[lab-measured] CaTiSiO5 (at 589 nm, sphene, mean of highest and lowest indices): refractive index = 1.95
[lab-measured] Te (at 10000 nm, same value given for 7-20 um, in the basal plane): refractive index = 4.8
[lab-measured] Al2O3 (R-3c, at 200 nm, sapphire, in the basal plane, 298 K): refractive index = 1.913
[lab-measured] SiO2 (amorphous, at 435.8 nm, vitreous silica, fused rock crystal): refractive index = 1.4668
[lab-measured] Cs3Ag2Ba(CNS)7 (at 589 nm, tetragonal, along c): refractive index = 1.6788
[lab-measured] KSr2Nb5O15 (tungsten bronze, in the basal plane): refractive index = 2.25
[lab-measured] Mg3B7O13Cl (at 589 nm, boracite, middle principal value): refractive index = 1.667
[lab-measured] VOSO4(H2O)6 (stanleyite, orthorhombic): refractive index = 1.519
[lab-measured] HCaZn2(AsO4)2(OH) (at 589 nm, prosperite, middle principal value): refractive index = 1.748
[lab-measured] V (at 633 nm): refractive index = 3.57
[lab-measured] K2SO4 (at 656.3 nm, arcanite, middle principal value): refractive index = 1.4928
[lab-measured] PbSO4 (at 589 nm, anglesite, birefringent): refractive index = 1.88